Experimental results

Ge (dislocation density below 3000 cm^-2, for Si) | measured | activation energy of diffusion 3.47 eV
Co (self-diffusion, for Co) | measured | activation energy of diffusion 2.6842 eV
Fe (lattice diffusion, for H, 322 to 779 K) | measured | activation energy of diffusion 0.07329 eV
InP (self-diffusion, for P) | measured | activation energy of diffusion 5.65 eV
Si (for Sb) | measured | activation energy of diffusion 3.88 eV
Si (for Li) | measured | activation energy of diffusion 0.7 eV
V (bcc, dilute limit, higher of two temperature ranges, for H) | measured | activation energy of diffusion 0.113 eV
Na (effective single-mechanism value, for Na) | measured | activation energy of diffusion 0.45 eV
Ca2.4Sr0.6Co4O9 (ceramic, chemical diffusion, oxygen non-stoichiometric (O9+delta), for O, 923 to 1023 K) | measured | activation energy of diffusion 0.98 eV
Fe (bcc, for C) | measured | activation energy of diffusion 0.90688 eV
InSb (concentration dependence not taken into account, for Cd) | measured | activation energy of diffusion 1.75 eV
NaCl (intrinsic region, for Na, 879 to 994 K) | measured | activation energy of diffusion 1.975 eV
LaSn3 (Pm-3m, Cu3Au type, jump-frequency activation enthalpy, Cd tracer on Sn sublattice, phase boundary A, for Cd) | measured | activation energy of diffusion 1.22 eV
Si (for Al) | measured | activation energy of diffusion 3.36 eV
Pb (dilute, for Sn) | measured | activation energy of diffusion 1.06 eV
Zr (for H) | measured | activation energy of diffusion 0.499 eV
ZnO (interstitial (nonaligned) Ag, ion implanted, for Ag, along [10-11], 1123 to 1323 K) | measured | activation energy of diffusion 1.77 eV
Si (intrinsic, for Si, 1323 to 1663 K) | measured | activation energy of diffusion 5.02 eV
Ge (interstitial component, for Cu, 1023 to 1173 K) | measured | activation energy of diffusion 0.18 eV
Ag2S (polycrystal, β, for Ag, 368 to 448 K) | measured | activation energy of diffusion 0.45 eV
NaCl (for Sr, 790 to 1068 K) | measured | activation energy of diffusion 1.31 eV
Si (for In) | measured | activation energy of diffusion 3.63 eV
Si (intrinsic, singly negative vacancy term, for Bi) | measured | activation energy of diffusion 4.12 eV
Zn (for Zn, along c) | measured | activation energy of diffusion 0.994 eV